formula, source, hole mass [m_e]
"PbS (conductivity (electric-susceptibility) mass, doped samples, 77 K)", experimental, 0.1
"Si (approximate, heavy holes)", experimental, 0.5
"InSb (F-43m, zinc blende, light holes, 300 K)", experimental, 0.016
"CdSe (P63mc, wurtzite, in the basal plane)", experimental, 0.4